Measured properties

According to lab measurements, Mg(NH4)(PO4)(H2O)6 (at 589 nm, struvite, greatest principal value) has a refractive index of 1.504.

In the laboratory, Mg6FeCO3(OH)13(H2O)4 (at 589 nm, brugnatellite) shows a refractive index of 1.5365.

According to lab measurements, CdS (at 589 nm, hexagonal form) has a refractive index of 2.51.

According to lab measurements, KCa4FSi8O20(H2O)8 (at 589 nm, apophyllite, in the basal plane) has a refractive index of 1.5433.

In the laboratory, KF (mean index) shows a refractive index of 1.36.

According to lab measurements, SiO2 (amorphous, at 500 nm, fused silica, Corning 7940, 298 K) has a refractive index of 1.46.

In the laboratory, Al2O3 (amorphous, film, Er-doped waveguide material) shows a refractive index of 1.65.

According to lab measurements, (NH4)8Th(SO4)6(H2O)2 (greatest principal value) has a refractive index of 1.538.